- LuVO4 (I41/amd, zircon-type, 296 K): unit cell (measured) a = 7.024 Å, c = 6.229 Å
- Mn7C3 (trigonal): unit cell (measured) a = 13.87 Å, c = 4.53 Å
- AgCd2GaS4 (orthorhombic): unit cell (measured) a = 8.139 Å
- YbMnO3 (P63cm, hexagonal): unit cell (measured) a = 6.07 Å, c = 11.395 Å
- FePO4(H2O)2 (phosphosiderite): unit cell (measured) a = 5.3 Å, b = 9.77 Å, c = 8.73 Å
- Ca2Al2SiO2(OH)10(H2O)2.25 (R-3m, strätlingite): unit cell (measured) a = 5.745 Å, c = 37.77 Å
- Cu2GeS3 (orthorhombic): unit cell (measured) a = 11.318 Å, b = 3.78 Å, c = 5.217 Å
- Ca3SiO5 (T1, triclinic cell): unit cell (measured) a = 11.67 Å, b = 14.24 Å, c = 13.72 Å
- Be2B (cubic): unit cell (measured) a = 4.67 Å
- KSbS2: unit cell (measured) a = 8.75 Å, b = 8.98 Å, c = 6.84 Å
- GdNi3.2Ga1.8 (HoNi2.6Ga2.4 type): unit cell (measured) a = 8.73 Å, c = 4.13 Å
- Ga2LiPt (Fm-3m, filled CaF2 type): unit cell (measured) a = 6.055 Å